Reported measurements

Si (Fd-3m, diamond cubic, 473 K) | measured | Vickers hardness 9.3 GPa
Ti4AlN3 (polycrystal, less than 1 vol% TiN) | measured | Vickers hardness 2.5 GPa